Measured properties

## K2Al2Si4O12
Lab-measured results
melting point: 1688 °C

## OsB2
Lab-measured results
melting point: 1870 °C

## Rh2Sb (congruent, approximate)
Lab-measured results
melting point: 1440 °C

## NaBSiO4 (isometric)
Lab-measured results
melting point: 760 °C

## Hg2(NO3)2(H2O)2 (monoclinic)
Lab-measured results
melting point: 70 °C

## GeCl2
Lab-measured results
melting point: 74.6 °C

## Mg24Y5 (I-43m, αMn type, incongruent, peritectic)
Lab-measured results
melting point: 605 °C

## CaCl2(H2O)6
Lab-measured results
melting point: 27 °C

## BeCl2
Lab-measured results
melting point: 416 °C

## Ta (body-centered cubic)
Lab-measured results
melting point: 2996 °C

## Y3Al5O12 (Nd-doped laser crystal)
Lab-measured results
melting point: 1950 °C

## Al2O3 (whisker)
Lab-measured results
melting point: 2037 °C

## K2CO3
Lab-measured results
melting point: 891 °C

## V2O5
Lab-measured results
melting point: 678 °C

## BaS (approximate)
Lab-measured results
melting point: 2250 °C

## Cs2InBr5 (α, incongruent)
Lab-measured results
melting point: 346 °C

## Cu2ZnSiTe4 (tetragonal)
Lab-measured results
melting point: 700 °C

## SrC2
Lab-measured results
melting point: 1930 °C

## V (bcc)
Lab-measured results
melting point: 1902 °C

## Be(NO3)2(H2O)4 (melts in its own crystal water)
Lab-measured results
melting point: 60 °C

## ZnF2 (P42/mnm, rutile)
Lab-measured results
melting point: 950 °C

## CuSbS2 (Pnma, chalcostibite)
Lab-measured results
melting point: 542 °C

## AlCl3 (sublimes at 180 C)
Lab-measured results
melting point: 190 °C

## Ca3CeF9
Lab-measured results
melting point: 1365 °C

## PbBi2Se4 (incongruent)
Lab-measured results
melting point: 700 °C

## Fe0.947O (wustite, in equilibrium with iron)
Lab-measured results
melting point: 1377 °C

## ThB2C (congruent)
Lab-measured results
melting point: 2040 °C

## Pt0.848Ir0.152 (composition converted from wt%)
Lab-measured results
melting point: 1815 °C

## PdCl2 (orthorhombic)
Lab-measured results
melting point: 680 °C

## Au (rounded to nearest 10 C)
Lab-measured results
melting point: 1060 °C

## CeBr3
Lab-measured results
melting point: 735 °C

## LiSrAlF6 (P-31c, trigonal)
Lab-measured results
melting point: 766 °C